Measured properties

In the laboratory, Si (Fd-3m, diamond, 1477 K) shows an elastic constant C12 of 57.5 GPa. In the laboratory, MgO (298 K) shows an elastic constant C12 of 95.36 GPa. According to lab measurements, Be (hcp) has an elastic constant C12 of 26.7 GPa. According to lab measurements, ZrC (Fm-3m, rock salt) has an elastic constant C12 of 98.7 GPa. In the laboratory, Cu (300 K) shows an elastic constant C12 of 121 GPa. In the laboratory, C (Fd-3m, diamond, 300 K) shows an elastic constant C12 of 124.5 GPa. In the laboratory, Ge (cubic, 298 K) shows an elastic constant C12 of 48.3 GPa. According to lab measurements, Fe3O4 (Fd-3m, magnetite, spinel, 298 K) has an elastic constant C12 of 108 GPa. According to lab measurements, Ca10(PO4)6F2 (apatite) has an elastic constant C12 of 45 GPa. According to lab measurements, KBr (extrapolated to 0 K, 0 K) has an elastic constant C12 of 5.6 GPa. According to lab measurements, MgO (adiabatic, 298 K) has an elastic constant C12 of 95.4 GPa. In the laboratory, Cu0.9Al0.1 shows an elastic constant C12 of 117.6 GPa. In the laboratory, CaF2 shows an elastic constant C12 of 44.8 GPa. In the laboratory, CdTe (F-43m, zincblende) shows an elastic constant C12 of 38.4 GPa. In the laboratory, Au (Fm-3m, A1, adiabatic, 298 K) shows an elastic constant C12 of 162.8 GPa. According to lab measurements, LiTaO3 has an elastic constant C12 of 42 GPa.